Experimental results

formula	diffusion prefactor D0 (lab-measured) [cm²/s]
CuAl (film, η2, from interdiffusion in Cu-Al thin-film double layers, for Al, 433 to 523 K)	1.5e-07
Si0.3Ge0.7 (for Ge, 963 to 1288 K)	1162
Ni3Al (γ', tracer diffusion, for Al)	3720
Au (for Cu, 973 to 1179 K)	0.11
PbSe (1e+18 carriers per cm³, for Cl)	1.6e-08
MgO (for Ba, 1501 to 1695 K)	0.042
Cu (for Pt, 1149 to 1352 K)	0.56
Ti (beta, for O, 1608 to 1848 K)	0.02
Si0.88Ge0.12 (film, relaxed MBE layer, for B, 1073 to 1198 K)	0.24
Fe3Al (Im-3m, A2, approximate composition, for Ni)	4.7
Mg0.528Ag0.472 (for Ag, 773 to 973 K)	0.33
Fe0.247Ni0.753 (polycrystal, for Ni, 1258 to 1578 K)	13.31
Zr (P63/mmc, α, dilute, for H, 583 to 973 K)	0.0032
Y2O3 (chemical diffusion, oxidation of substoichiometric oxide in air, for O)	6.06e-06
Cu (for Mn, 773 to 976 K)	1.42
Ti (polycrystal, beta, low-energy term of two-exponential fit, for P, 1223 to 1873 K)	0.00362